Measured properties

Cd (film, maximum reported for thin films) was studied experimentally, and its superconducting temperature equals 0.9 K.
Nb3Ga was studied experimentally, and its superconducting temperature equals 20 K.